Ir (Fm-3m, fcc (A1), 293 K) | measured | density 23 g/cm³
Cr4B (theoretical density) | measured | density 6.3 g/cm³
Nd (Im-3m, bcc) | measured | density 6.8 g/cm³
PbTe (altaite, specific gravity) | measured | density 8.2 g/cm³
PuO2 (Fm-3m, fluorite, theoretical density) | measured | density 11 g/cm³
La55Al25Cu10Ni5Co5 (amorphous, bulk metallic glass) | measured | density 6 g/cm³
Si (Fd-3m, diamond cubic, solid at melting point, 1685 K) | measured | density 2.3 g/cm³
NpO2 (cubic, 298 K) | measured | density 11 g/cm³
Pt0.949Ir0.051 | measured | density 21 g/cm³
K2Mg5Al4Si5O20(OH)4 (eastonite) | measured | density 2.9 g/cm³
C (graphite, whisker, printed as specific gravity) | measured | density 2.2 g/cm³
Mn (α, A12, 293 K) | measured | density 7.4 g/cm³